Measured properties

| formula | refractive index, experimental |
|---|---|
| ZnS (polycrystal, at 1000 nm, Irtran 2, 293 K) | 2.3 |
| Na2SiO3(H2O)5 (at 589 nm, greatest principal value) | 1.5 |
| CaTiO3 (at 590 nm, perovskite, orthorhombic, greatest principal value) | 2.4 |
| BaMn2FeO(Si2O7)(OH) (at 589 nm, orthoericssonite, natural, Sweden, middle principal value) | 1.8 |
| (NH4)H2PO4 (at 632.8 nm, tetragonal, in the basal plane, 297.95 K) | 1.5 |
| SiO2 (quartz, nominal far-infrared value, beyond 40 um) | 2 |
| NH4B5O8(H2O)4 (at 589 nm, orthorhombic, least principal value) | 1.4 |
| Mg2Al4Si5O18 (at 589 nm, β-indialite (low-temperature hexagonal), along c) | 1.5 |